SmS (Fm-3m, NaCl type, to isostructural NaCl-type metallic phase) | experimental | transition pressure 6.5 kbar